PbS (295 K) was studied experimentally, and its band gap equals 0.43 eV.
As measured, AlAs (F-43m, zincblende, indirect, X minimum) is found to have a band gap of 2.2 eV.
As measured, ZnGeAs2 (I-42d, chalcopyrite, at Γ) is found to have a band gap of 1.15 eV.
As measured, Si (crystalline silicon) is found to have a band gap of 1.12 eV.